Experiment gives Gd2(Fe0.97Mo0.03)17 (R-3m, polycrystal, rhombohedral Th2Zn17 type, nominal composition) a Curie temperature of 449 K.

Experiments find that UNSe has a Curie temperature of 88 K.